Na8Eu2(Ge2S6)2's band gap is around 2.15 eV. TmMo6S8 is a metal, with no band gap. Going from Y2S3 to Na4SnS4, the band gap rises from 2.58 eV to 3.25 eV.